| compound | piezoelectric coefficient d33 [pC/N], lab-measured |
|---|---|
| Ba0.97Ca0.03Ti0.9995Mn0.0005O3 (ceramic, 3 at.% Li-doped, poled, 96.9% dense) | 234 |